compound	Néel temperature (experimental) [K]
Eu2Ir2O7 (Fd-3m, pyrochlore, onset of long-range all-in/all-out Ir order)	120
U3O8 (orthorhombic)	25
DyOOH	7.2
GdFeO3 (Pnma, ordering of Gd sublattice only)	2.6
FeCl3 (R-3, FeCl3 type)	8.83
ErFeO3 (perovskite, ordering of Er moments only; Fe orders far higher, for Er)	4.3
BiFeO3 (R3c, rhombohedrally distorted perovskite, approximate)	675
IrMn3 (Pm-3m, L1_2)	960